Reported measurements

Y6Ga3.33S14 (Ce6Al3.33S14 type) | lab-measured | unit cell a = 9.62 Å, c = 6.04 Å
K2CuCl3 (orthorhombic) | lab-measured | unit cell a = 12 Å, b = 12.55 Å, c = 4.2 Å
CuCrS2 (rhombohedral) | lab-measured | unit cell a = 3.483 Å, c = 18.72 Å
Co2SiO4 (Fd-3m, spinel, high-pressure form) | lab-measured | unit cell a = 8.14 Å